Values from experiment

| compound | Seebeck coefficient [μV/K], measured |
|---|---|
| Pd (1073 K) | -35 |
| Ti (older Pb reference scale, 150 K) | 0 |
| W (173 K) | -2 |
| VN0.87 | -0.4 |
| Cu (273 K) | 1.5 |
| V (older Pb reference scale, 273 K) | 0.13 |
| Al71Pd20Mn9 (icosahedral quasicrystal, 298 K) | 90 |
| Pd (older Pb reference scale, 300 K) | -10.7 |
| Ni0.752Al0.248 (polycrystal, nominal composition, 300 K) | 7.8 |
| Al (300 K) | -1.66 |
| Ce0.3Sc0.7Al2 (Fd-3m, polycrystal, MgCu2 type, approximate peak value of S(T), peak temperature between 100 and 220 K) | 33 |
| Mg (100 K) | -2.1 |
| CrSi | 5 |
| MoTe2 (P63/mmc, 2.6e+17 carriers per cm³, 2H, n-type, slightly Te-deficient, MoTe2-x with x 0.01 to 0.1, in the basal plane) | -422 |
| PbTe (polycrystal, 1.5e+18 carriers per cm³, p-type, undoped, spark plasma sintered, 100 nm to 1 um grains, 95% dense, 298 K) | 324 |
| La (orientation average, 273 K) | 1.3 |